Experimental results

Experiments find that Cu (polycrystal, for W, 1163 to 1306 K) has a diffusion prefactor D0 of 1.69 cm²/s.
Experiment gives Ag (for Ag, 700 to 1200 K) a diffusion prefactor D0 of 0.81 cm²/s.
Experiment gives Fe (Fm-3m, austenite, for C) a diffusion prefactor D0 of 0.08 cm²/s.
Experiments find that Rb (Im-3m, bcc, for Rb) has a diffusion prefactor D0 of 0.23 cm²/s.
Experiment gives Fe (Fm-3m, γ, approximate value, for C) a diffusion prefactor D0 of 0.2 cm²/s.
Experiments find that Si (intrinsic Si, singly positive vacancy component, for Si) has a diffusion prefactor D0 of 1180 cm²/s.
Experiments find that Fe0.562Ni0.438 (for Fe, 1173 to 1473 K) has a diffusion prefactor D0 of 1.2 cm²/s.
Experiment gives PbSe (for Pb, 773 to 1073 K) a diffusion prefactor D0 of 5e-06 cm²/s.
Experiments find that Si (interstitial oxygen, normal diffusion, for O) has a diffusion prefactor D0 of 0.11 cm²/s.
Experiments find that Ag (for In, 553 to 838 K) has a diffusion prefactor D0 of 0.36 cm²/s.
Experiments find that U (γ, for H, 1023 to 1273 K) has a diffusion prefactor D0 of 0.0015 cm²/s.
Experiment gives Al0.515Ni0.485 (polycrystal, for Co, 1323 to 1623 K) a diffusion prefactor D0 of 0.093 cm²/s.